When YVO4 (at 633 nm, tetragonal, along c) is measured, the refractive index is 2.215.
Researchers measured ZrSiO4 (I41/amd, at 589 nm, zircon, birefringent crystal, 293 K) and found that its refractive index is 1.923.
Researchers measured Mn4AsSi3O12(OH) (P21/c, tiragalloite, white light, middle principal value) and found that its refractive index is 1.751.
Researchers measured Ba6Ca6Mg(CO3)13 (R-3, at 589 nm, benstonite, in the basal plane) and found that its refractive index is 1.69.
Researchers measured BaTiO3 (at 633 nm, cubic, above Curie temperature of 120 C) and found that its refractive index is 2.42.
Researchers measured ZnGeP2 (at 5300 nm, along c, 293 K) and found that its refractive index is 3.15.
Researchers measured (NH4)2SO4 (at 670.8 nm, mascagnite, greatest principal value) and found that its refractive index is 1.5297.
Researchers measured FeTa2O6 (at 671 nm, tapiolite, natural mineral, Li light, along c) and found that its refractive index is 2.42.
When Au (at 2000 nm) is measured, the refractive index is 0.56.
When Na2SO4(H2O)10 (at 589 nm, mirabilite, single value) is measured, the refractive index is 1.394.
Researchers measured Na2Ca2(CO3)3 (at 589 nm, shortite, greatest principal value) and found that its refractive index is 1.57.
When InSb (near band gap, long-wavelength side, 300 K) is measured, the refractive index is 3.9.
When Nb2O5 (film, at 550 nm, reactive low-voltage ion plated, unheated substrate) is measured, the refractive index is 2.4.
When Ca4Al2O7(H2O)8 (at 589 nm, in the basal plane) is measured, the refractive index is 1.519.
When KMg3AlSi3O10F2 (at 589 nm, monoclinic fluorphlogopite, least principal value) is measured, the refractive index is 1.519.
Researchers measured Na0.25Ca0.75Al1.75Si2.25O8 (at 589 nm, bytownite (plagioclase), natural mineral, minor K and Fe, least principal value) and found that its refractive index is 1.568.
Researchers measured Cr (at 162.9 nm, 298 K) and found that its refractive index is 0.66.
Researchers measured NaCl (Fm-3m, at 589 nm, rock salt, relative to air, 293 K) and found that its refractive index is 1.5443.
When TlBr (at 750 nm) is measured, the refractive index is 2.3.
Researchers measured Mn7(AsO4)2(OH)8 (allactite, red light, middle principal value) and found that its refractive index is 1.778.
Researchers measured HKMg(CO3)2(H2O)4 (at 589 nm, greatest principal value) and found that its refractive index is 1.542.
When MgF2 (at 589 nm, sellaite, in the basal plane) is measured, the refractive index is 1.378.
Researchers measured TeO2 (at 671 nm, orthorhombic (tellurite), middle principal value) and found that its refractive index is 2.18.
When LiNbO3 (at 1152.3 nm, grown from congruent melt, Li/Nb = 0.946, in the basal plane, 293 K) is measured, the refractive index is 2.2273.
Researchers measured CaCO3 (at 200 nm, hexagonal, in the basal plane, 298 K) and found that its refractive index is 1.9028.
Researchers measured CaF2 (visible) and found that its refractive index is 1.435.
Researchers measured Ba(OH)2(H2O)8 (monoclinic, single value) and found that its refractive index is 1.5017.
When Nb0.67Ti0.33 (at 1000 nm, not annealed) is measured, the refractive index is 2.3.
When (CuO)2(UO3)2(H2O)5 (at 589 nm, vandenbrandite, least principal value) is measured, the refractive index is 1.77.
When MgO (at 589 nm, fcc) is measured, the refractive index is 1.736.
Researchers measured BaAl2(CO3)2(OH)4(H2O)3 (at 589 nm, hydrodresserite, least principal value) and found that its refractive index is 1.502.
Researchers measured C (Fd-3m, at 225 nm, diamond, natural diamond) and found that its refractive index is 2.729.